PuC has no bandgap: it is a metal. The bandgap of CePt3Si is 0 eV, as it is metallic. LaPt2Ge2 is metallic, so its bandgap is 0 eV. For SrPt2Sb2, the bandgap is zero. PtSb2 possesses a bandgap of 0.1 eV. GeLaPt is metallic, so its bandgap is 0 eV.